Laboratory data

LiBePO4(H2O) (average in BeO4 groups, for Be-O) was studied experimentally, and its bond length equals 1.6 Å.
As measured, Fe2SiO4 (Pnma, olivine, mean over SiO4 tetrahedron, for Si-O, 297 K) is found to have a bond length of 1.6 Å.